| composition | thermal conductivity [W/(m K)], experimental |
|---|---|
| CaSO4 (anhydrite, along a, 298 K) | 5.6 |
| Al2O3 (ceramic, 3-7% porosity, 373 K) | 28.9 |